Values from experiment

NaF (for Na-F) by measurement -> bond length 2.3 Å
MoOCl3(POCl3) (P21/c, for P-O) by measurement -> bond length 1.4 Å
(Xe2F3)(AsF6) (shorter of two unequal bonds, for Xe-F) by measurement -> bond length 1.9 Å
SrTi(PO4)2 (C2/c, shortest of several distances, for Sr-O, 298 K) by measurement -> bond length 2.6 Å
KNd(SO4)2 (P-1, triclinic, mean of eight Nd-O distances, for Nd-O) by measurement -> bond length 2.5 Å
Se (α, for Se-Se) by measurement -> bond length 2.3 Å
Na3(CrMo6O24H6)(H2O)8 (P-1, shortest bond at Mo(1) site, for Mo-O) by measurement -> bond length 1.7 Å
YBa2Cu3O6.81 (powder, orthorhombic, Cu1-O4 apical bond, chain copper site, for Cu-O, 298 K) by measurement -> bond length 1.9 Å
SnO (P4/nmm, α, for Sn-O) by measurement -> bond length 2.2 Å
CuCl2(H2O)2 (short in-square bond, for Cu-Cl) by measurement -> bond length 2.3 Å
NaAlO2 (R-3m, α-NaFeO2 type, high-pressure form, synthesised at 110 kbar and 900 C, for Al-O) by measurement -> bond length 1.9 Å
Ca (Fm-3m, fcc, for Ca-Ca, 300 K) by measurement -> bond length 3.9 Å
Ni (for Ni-Ni) by measurement -> bond length 2.5 Å
MgSe (for Mg-Se) by measurement -> bond length 2.7 Å
(NH4)3Tc2Cl8(H2O)2 (P3121, for Tc-Cl) by measurement -> bond length 2.4 Å
Ge0.62Si0.38 (amorphous, hydrogenated alloy (a-Ge-Si:H), for Ge-Si) by measurement -> bond length 2.4 Å